compound	transition pressure (measured) [kbar]
InP (to metallic phase, 298 K)	104
SmS (Fm-3m, NaCl type, semiconductor to collapsed metallic phase, also NaCl structure, 298 K)	6.5
Ce (Fm-3m, fcc, to dense fcc, 298 K)	7
SiO2 (from fourfold to sixfold Si coordination, approximate)	90
Sm4Bi3 (I-43d, anti-Th3P4 type, to isostructural collapsed anti-Th3P4 phase, valence transition)	27
Am (fcc, to alpha''-uranium structure, approximate)	110
CuI (F-43m, zincblende, to rhombohedral, approximate)	14
AgI (F-43m, zinc blende, to NaCl structure)	3.5